Experimental results

When Na4SiO4 (monoclinic, 298 K) is measured, the standard entropy is 196 J/(mol K).

When PbO (red, 298 K) is measured, the standard entropy is 65 J/(mol K).

Researchers measured NaOH (298 K) and found that its standard entropy is 65 J/(mol K).

When SrO (298 K) is measured, the standard entropy is 54 J/(mol K).